Measured properties

Mg (standard enthalpy of atomization, 298 K) | experimental | cohesive energy 146 kJ/mol
Sb (enthalpy of atomisation at 298 K, not 0 K, 298 K) | experimental | cohesive energy 264.4 kJ/mol
Mn (atomisation enthalpy at 298 K, 298 K) | experimental | cohesive energy 281 kJ/mol
Si (atomization enthalpy at 298 K, 298 K) | experimental | cohesive energy 456 kJ/mol
Co (P63/mmc, hcp) | experimental | cohesive energy 425.5 kJ/mol
Ti (sublimation enthalpy to atoms at 298 K, 298 K) | experimental | cohesive energy 469.9 kJ/mol
Al (sublimation enthalpy at 298 K, 298 K) | experimental | cohesive energy 330.9 kJ/mol
Tb (enthalpy of sublimation at 298 K, 298 K) | experimental | cohesive energy 388.7 kJ/mol